Q: What refractive index has been measured for K3Ni(CN)3S(H2O) (at 589 nm, least principal value)?
A: 1.49.

Task: give the experimental result for CaTiSiO5 (titanite, green light, greatest principal value).
Answer: refractive index 2.064

Q: What refractive index has been measured for Cs2SiF6 (Fm-3m, at 589 nm, cubic)?
A: 1.391.

Task: give the experimental result for Ca3Al2Si3O12 (at 589 nm, grossular).
Answer: refractive index 1.747

Task: give the experimental result for SrCoF4 (at 589 nm, greatest principal value).
Answer: refractive index 1.496

Task: give the experimental result for MnCl2(H2O)4 (at 589 nm, monoclinic).
Answer: refractive index 1.575

Task: give the experimental result for Sb2S3 (Pnma, at 760 nm, stibnite, middle principal value).
Answer: refractive index 4.046

Task: give the experimental result for K0.8Na0.2Ba2Nb5O15 (at 1064.2 nm, in the basal plane).
Answer: refractive index 2.2601

Q: What refractive index has been measured for (NH4)2Mg(CrO4)2(H2O)6 (at 480 nm, monoclinic, middle principal value)?
A: 1.6602.

Task: give the experimental result for BaAl2Si3O10(H2O)4 (P21212, at 589 nm, edingtonite, least principal value).
Answer: refractive index 1.5405

Q: What refractive index has been measured for HgS (at 633 nm, trigonal (32), in the basal plane)?
A: 2.885.

Task: give the experimental result for KSm(SO4)2(H2O) (P21/c, at 591 nm, least principal value, 298 K).
Answer: refractive index 1.552

Task: give the experimental result for ZnSO4 (at 589 nm, zinkosite).
Answer: refractive index 1.669

Task: give the experimental result for MgSO4(H2O) (at 589 nm, kieserite, middle principal value).
Answer: refractive index 1.531

Task: give the experimental result for GaP (at 10000 nm, 300 K).
Answer: refractive index 2.9

Task: give the experimental result for MgB3O3(OH)5(H2O)5 (P-1, at 589 nm, kurnakovite, least principal value).
Answer: refractive index 1.489

Q: What refractive index has been measured for Mo (at 729 nm)?
A: 3.84.

Q: What refractive index has been measured for CuCl2(H2O)2 (Pmna, at 589 nm, eriochalcite, greatest principal value)?
A: 1.745.

Q: What refractive index has been measured for GaSe (at 10600 nm, along c, 293 K)?
A: 2.44.

Q: What refractive index has been measured for LaF3 (at 589 nm, hexagonal, along c, 298 K)?
A: 1.599.

Task: give the experimental result for Al(OH)3 (P21/c, at 589 nm, gibbsite, greatest principal value).
Answer: refractive index 1.59

Task: give the experimental result for KAlSi3O8 (P-1, at 589 nm, microcline, least principal value).
Answer: refractive index 1.518

Q: What refractive index has been measured for Ca2Zn(AsO4)2(H2O)2 (P21/c, at 589 nm, zincroselite, greatest principal value)?
A: 1.72.

Task: give the experimental result for ZnSe (film, at 600 nm).
Answer: refractive index 2.57

Q: What refractive index has been measured for Si (at 269.5 nm)?
A: 1.988.

Q: What refractive index has been measured for NaAlSi3O8 (at 589 nm, albite, greatest principal value, 298 K)?
A: 1.536.

Q: What refractive index has been measured for MgCO3(H2O)5 (at 589 nm, lansfordite, middle principal value)?
A: 1.476.

Task: give the experimental result for HgGa2S4 (at 1150 nm, along c, 293 K).
Answer: refractive index 2.428

Task: give the experimental result for Pb5(PO4)3Cl (at 589 nm, pyromorphite, along c).
Answer: refractive index 2.048

Task: give the experimental result for Be3Al2(SiO3)6 (at 589 nm, beryl, typical value, along c).
Answer: refractive index 1.59

Q: What refractive index has been measured for H2Na2Ca(PO4)2(H2O)3 (at 589 nm, least principal value)?
A: 1.496.

Q: What refractive index has been measured for YAlO3 (Pnma)?
A: 1.96.